Laboratory data

Q: What reflectance has been measured for Si (at 1060 nm, 298 K)?
A: 33 %.

Q: What reflectance has been measured for Cu2FeSnS4 (stannite, white-light average, not a single wavelength)?
A: 28 %.

Q: What reflectance has been measured for Mn (at 520.9 nm)?
A: 56.7 %.

Task: give the experimental result for PbS (at 486.2 nm).
Answer: reflectance 47 %

Task: give the experimental result for Cu12Sb4S13 (at 650 nm, tetrahedrite).
Answer: reflectance 30.2 %

Task: give the experimental result for Pb14As6S23 (P21/m, at 400 nm, jordanite, R2, higher polarised reflectance).
Answer: reflectance 47.4 %

Q: What reflectance has been measured for Mo (at 650 nm)?
A: 50 %.

Task: give the experimental result for ZnS (F-43m, at 470 nm, sphalerite).
Answer: reflectance 17.7 %

Q: What reflectance has been measured for Fe3O4 (Fd-3m, at 589 nm, magnetite)?
A: 20.8 %.

Q: What reflectance has been measured for Ga (at 589 nm, orthorhombic)?
A: 71.3 %.

Q: What reflectance has been measured for PdHg (potarite, polished ore mineral, visible light, rounded)?
A: 60 %.

Q: What reflectance has been measured for PdHg (P4/mmm, at 540 nm, potarite)?
A: 61 %.